formula & method & melting point [°C] \\
\hline
Pb (Fm-3m, fcc) & experiment & 329 \\
Y3Fe5O12 & experiment & 1555 \\
In2Te3 (cubic) & experiment & 667 \\
Mg (P63/mmc, hcp (A3)) & experiment & 649.5 \\
PH3 & experiment & -133 \\
LaAl4 & experiment & 1220 \\
UO2(NO3)2(H2O)2 & experiment & 184 \\
Ta (bcc) & experiment & 3020 \\
KF(HF)3 & experiment & 65.8 \\
Na2SiO3(H2O)9 (orthorhombic) & experiment & 47 \\
S (monoclinic β, natural, melt at allotrope equilibrium) & experiment & 114.5 \\
LiNO3 & experiment & 260 \\
CrO3 & experiment & 197 \\
Ba (Im-3m, bcc) & experiment & 726.2 \\
Na (β) & experiment & 97.86 \\
HfS (approximate) & experiment & 2149 \\